Experimental results

[measured] Si (Fd-3m, diamond): bulk modulus = 99.2 GPa
[measured] Nb (from measured single-crystal elastic constants, 240 K): bulk modulus = 171.4 GPa
[measured] RuO2 (P42/mnm, rutile, K' assumed 4): bulk modulus = 270 GPa
[measured] Ne (solid, temperature above 0 K): bulk modulus = 1.1 GPa
[measured] Pt (Vinet fit, 300 K): bulk modulus = 276.4 GPa
[measured] Mg3Al2Si3O12 (Ia-3d, pyrope): bulk modulus = 171 GPa
[measured] TeO2 (tetragonal, adiabatic, Hill average from single-crystal constants, 298 K): bulk modulus = 43.73 GPa
[measured] MgSiO3 (R-3, akimotoite (ilmenite type), isothermal, 298 K): bulk modulus = 210 GPa
[measured] Na2S (Fm-3m, antifluorite, isothermal, literature value used as model input): bulk modulus = 49.4 GPa
[measured] CdS (greenockite, adiabatic, constant electric field, 298 K): bulk modulus = 60.7 GPa
[measured] EuF2 (Fm-3m, fluorite, adiabatic, from single-crystal constants, 300 K): bulk modulus = 64.4 GPa
[measured] Fe2SiO4 (Pnma, fayalite (olivine), isothermal, K' fixed at 4, to 14.0 GPa, natural crystal with minor Mn and Mg, 300 K): bulk modulus = 132 GPa
[measured] YbB6 (200 K): bulk modulus = 166 GPa
[measured] Fe (Im-3m, bcc): bulk modulus = 163.9 GPa
[measured] MgAl2O4 (Fd-3m, spinel, adiabatic, 298 K): bulk modulus = 197.9 GPa
[measured] LiF: bulk modulus = 67.1 GPa
[measured] P (3-coordinated): bulk modulus = 36 GPa
[measured] Fe3O4 (Pnma, calcium ferrite type, K' equal to 4): bulk modulus = 202 GPa
[measured] H2 (solid, isothermal, Vinet fit to 5.4-26.5 GPa data, 4 K): bulk modulus = 0.172 GPa
[measured] Ni2SiO4 (Pnma, olivine, adiabatic, 298 K): bulk modulus = 165 GPa
[measured] NaCl0.215Br0.785 (Fm-3m, rock salt, adiabatic, 300 K): bulk modulus = 21.72 GPa
[measured] BN (polycrystal, cubic, 298 K): bulk modulus = 401 GPa
[measured] AlSb (F-43m, zincblende): bulk modulus = 58.2 GPa
[measured] NaBr (Fm-3m, NaCl structure, adiabatic, 298 K): bulk modulus = 19.9 GPa